Values from experiment

[experimental] Er (electrical conductivity, 298 K): resistivity = 83.3 μΩ cm
[experimental] CeC2 (tetragonal): resistivity = 59 μΩ cm
[experimental] Sm (residual resistivity subtracted, 200 K): resistivity = 82 μΩ cm
[experimental] Fe82Si8B10 (amorphous): resistivity = 130 μΩ cm
[experimental] Al (293 K): resistivity = 2.65 μΩ cm
[experimental] Ni (electrical conductivity): resistivity = 7.14 μΩ cm
[experimental] Nb (293 K): resistivity = 14.1 μΩ cm
[experimental] Cu0.508Au0.492 (alloy, composition converted from wt%, 300 K): resistivity = 14.14 μΩ cm
[experimental] Cu0.8045Zn0.1955 (273 K): resistivity = 5.01 μΩ cm
[experimental] Cu (polycrystal, soft annealed foil, 81 K): resistivity = 0.2548 μΩ cm
[experimental] K (ideal, residual resistivity subtracted, 250 K): resistivity = 5.72 μΩ cm
[experimental] Pb (fcc, ideal (residual part subtracted), 273 K): resistivity = 19.3 μΩ cm
[experimental] MoC (293 K): resistivity = 49 μΩ cm
[experimental] ScB2 (approximate, from a figure, separate measurement, 1073 K): resistivity = 180 μΩ cm
[experimental] WSi2 (film, approximate, codeposited, annealed 1000 C): resistivity = 70 μΩ cm
[experimental] Os (291 K): resistivity = 10 μΩ cm
[experimental] Bi (approximate, 300 K): resistivity = 120 μΩ cm
[experimental] Sn (white, 293 K): resistivity = 11.5 μΩ cm
[experimental] Fe (600 K): resistivity = 32.9 μΩ cm
[experimental] Zr (273 K): resistivity = 42 μΩ cm
[experimental] Sn (high purity, 298 K): resistivity = 11 μΩ cm
[experimental] NbN0.87 (298 K): resistivity = 60.5 μΩ cm
[experimental] Rb (electrical conductivity, 273 K): resistivity = 11.5 μΩ cm
[experimental] Hf (polycrystal, arc-melted crystal bar, 77 K): resistivity = 9.42 μΩ cm
[experimental] Cr7C3: resistivity = 109 μΩ cm
[experimental] W0.97Re0.03 (polycrystal, 0.5 mm wire, 293 K): resistivity = 9.7 μΩ cm
[experimental] TiN (film, 150 nm film on SiO2, sputtered at 500 C in 20% N2): resistivity = 12.4 μΩ cm
[experimental] Ho (polycrystal, hexagonal close-packed, 298 K): resistivity = 81 μΩ cm
[experimental] Mg (printed as conductivity, 273 K): resistivity = 3.91 μΩ cm
[experimental] Cu0.951Zn0.049 (polycrystal, 400 K): resistivity = 3.69 μΩ cm
[experimental] Ce2C3 (293 K): resistivity = 202 μΩ cm
[experimental] Pt0.697Ir0.303 (formula converted from nominal weight percent): resistivity = 35 μΩ cm